Reported measurements

[measured] TiB2 (P6/mmm, AlB2 type): unit cell = a = 3.029 Å, c = 3.229 Å
[measured] Nb0.455N0.545 (film, hexagonal, Nb film nitrided in ammonia): unit cell = a = 5.193 Å, c = 10.38 Å
[measured] B (R-3m, β-rhombohedral, hexagonal axes): unit cell = a = 10.95 Å, c = 23.78 Å
[measured] Mg0.23Zn0.77O (P63mc, film, wurtzite): unit cell = a = 3.24 Å
[measured] CuFeS2 (I-42d, chalcopyrite): unit cell = a = 5.299 Å, c = 10.434 Å
[measured] PdSn (orthorhombic): unit cell = a = 3.86 Å, b = 6.12 Å, c = 6.31 Å
[measured] HoMn1.5Ni3.5 (F-43m, AuBe5 type): unit cell = a = 6.975 Å
[measured] Sr (P63/mmc, β (hcp), high-temperature phase): unit cell = a = 4.32 Å, c = 7.06 Å
[measured] SrZn0.5Mn1.5Fe16O27 (P63/mmc, powder, W-type hexaferrite): unit cell = a = 5.898 Å, c = 32.79 Å
[measured] LiUF5 (I41/a): unit cell = a = 14.884 Å, c = 6.547 Å
[measured] NH4CuCl3 (monoclinic): unit cell = a = 4.066 Å, b = 14.189 Å, c = 9.003 Å
[measured] La0.67Ba0.22Sr0.11Mn0.9Fe0.1O3 (powder, orthorhombic perovskite, 298 K): unit cell = a = 5.498 Å, b = 7.793 Å, c = 5.537 Å
[measured] CuPbAsS3 (seligmannite): unit cell = a = 8.081 Å, b = 8.747 Å, c = 7.636 Å
[measured] NiB (orthorhombic): unit cell = a = 2.925 Å, b = 7.396 Å, c = 2.966 Å
[measured] SiO2 (R-3m, deca-dodecasil 3R, clathrasil framework containing guest molecules): unit cell = a = 13.86 Å, c = 40.89 Å
[measured] Na0.75La0.25Nb0.5Ti0.5O3 (powder, orthorhombic perovskite (synthetic isolueshite)): unit cell = a = 7.784 Å, b = 7.803 Å, c = 7.783 Å
[measured] Li2CaAl4(PO4)4(OH)4 (bertossaite): unit cell = a = 11.48 Å, b = 15.73 Å, c = 7.23 Å
[measured] Eu(OH)2(H2O) (orthorhombic): unit cell = b = 6.197 Å, c = 3.652 Å
[measured] Ag2HgSnS4 (orthorhombic): unit cell = c = 6.718 Å
[measured] YB6 (Pm-3m, CaB6 type): unit cell = a = 4.101 Å
[measured] Cd0.1Fe1.9SnS4: unit cell = a = 10.35 Å
[measured] Cu2GeS3 (β, cubic): unit cell = a = 5.3 Å
[measured] Y3Ni3.3Ga7.7 (La3Al11 type): unit cell = a = 4.13 Å, b = 12.3 Å, c = 9.52 Å
[measured] Th3Bi4 (I-43d, Th3P4 type): unit cell = a = 9.56 Å